Measured properties

Experiment gives OsO4 (for Os-O) a bond length of 1.74 Å.